Experiments find that Sc11B305 (theoretical density from lattice) has a density of 2.51 g/cm³.
Experiment gives Ca3Si2O7 (298 K) a density of 2.988 g/cm³.